Experimental results

composition, source, superconducting temperature [K]
KC8 (graphite intercalation compound), lab-measured, 0.15
Mo0.05Tc0.95, lab-measured, 11
LaO0.5F0.5BiSe2, lab-measured, 3.7
"HgBa2Ca2Cu3O8 (Hg1223, optimally doped)", lab-measured, 135